Reported measurements

## Pu (Fm-3m, δ, fcc, for Pu-Pu, 593 K)
Experimental results
bond length: 3.28 Å

## Fe (Fm-3m, γ, fcc, A1, high-temperature phase, stable above 1184 K, for Fe-Fe)
Experimental results
bond length: 2.579 Å

## SiP2O7 (AI, mean of six Si-O in SiO6 octahedron, Si site symmetry 3, for Si-O)
Experimental results
bond length: 1.755 Å

## CaCl2 (rutile type, other two of the six M-X bonds, for Ca-Cl)
Experimental results
bond length: 2.743 Å

## Sc2S3 (mean metal-anion distance, for Sc-S)
Experimental results
bond length: 2.59 Å

## Cu6O8InCl (Fm-3m, powder, for In-O)
Experimental results
bond length: 2.24 Å

## Tl2SnTe5 (I4/mcm, tetragonal, Tl(2) site, 8 neighbours, for Tl-Te)
Experimental results
bond length: 3.66 Å

## ScCoC2 (UCoC2 type, for C-C)
Experimental results
bond length: 1.26 Å

## Cs2S6 (1st bond along S6 chain, for S-S)
Experimental results
bond length: 1.99 Å

## CaFe3Si2O8(OH) (Pnma, ilvaite, orthorhombic, average over Fe(A) octahedron, mixed Fe2+/Fe3+, for Fe-O)
Experimental results
bond length: 2.081 Å

## ICl (β, intramolecular, first of two inequivalent molecules, for I-Cl)
Experimental results
bond length: 2.44 Å

## Re (metal, for Re-Re)
Experimental results
bond length: 2.75 Å

## KCl (Fm-3m, NaCl type, for K-Cl)
Experimental results
bond length: 3.13 Å

## PrCo2Si2 (I4/mmm, ThCr2Si2 type, for Co-Si)
Experimental results
bond length: 2.324 Å

## CaMgSi2O6 (C2/c, diopside, to O2 site, for Mg-O)
Experimental results
bond length: 2.053 Å

## Cu7S4 (anilite, Cu(1) site, shortest, for Cu-S)
Experimental results
bond length: 2.29 Å

## CaSO4(H2O)2 (gypsum, longer of two O-H bonds in water molecule, for O-H)
Experimental results
bond length: 0.959 Å

## Ta6Cl14(H2O)7 (centrifugal (terminal) Cl, for Ta-Cl)
Experimental results
bond length: 2.35 Å

## Ni3B7O13I (F-43c, powder, boracite type, for Ni-I)
Experimental results
bond length: 3.01 Å

## AgNbO3 (approximate, shortest Ag-O bonds, for Ag-O)
Experimental results
bond length: 2.43 Å

## FeGe2 (for Ge-Ge)
Experimental results
bond length: 2.59 Å

## RuAs2 (loellingite, four of the six metal-anion bonds, for Ru-As, 298 K)
Experimental results
bond length: 2.468 Å

## Lu2Fe17 (P63/mmc, Th2Ni17 type, shortest Fe-Fe distance, 4f-4f, for Fe-Fe)
Experimental results
bond length: 2.39 Å

## W (Im-3m, bcc, for W-W, 293 K)
Experimental results
bond length: 2.739 Å

## Al2LiMn3O9(H2O)3 (C2/m, lithiophorite, monoclinic, natural crystal, four shorter bonds of the octahedron, for Mn-O)
Experimental results
bond length: 1.93 Å

## SnO2 (P42/mnm, powder, tetragonal, for Sn-O)
Experimental results
bond length: 2.05 Å

## ReP4 (Pbca, average, P atoms with two P neighbours, for P-P)
Experimental results
bond length: 2.211 Å

## TiC0.917 (Fm-3m, NaCl-type, metal-metal nearest-neighbour distance, not the shorter C-Ti bond, for Ti-Ti)
Experimental results
bond length: 3.062 Å

## Bi4Se3 (R-3m, laitakarite, within bismuth double layer, for Bi-Bi)
Experimental results
bond length: 3.04 Å

## NiOOH (C2/m, β, average over distorted octahedron, for Ni-O)
Experimental results
bond length: 2 Å

## K6Mo7O22(O2)2(H2O)8 (within peroxo ligand, for O-O)
Experimental results
bond length: 1.38 Å

## Cs6C60 (powder, bcc, for Cs-Cs)
Experimental results
bond length: 4.19 Å